| composition | unit cell, experimental |
|---|---|
| Be (hcp, 291 K) | a = 2.286 Å, c = 3.583 Å |
| La0.7Sr0.3CoO3 (film, pseudocubic, 650 A epitaxial film on (001) perovskite substrate) | a = 3.839 Å |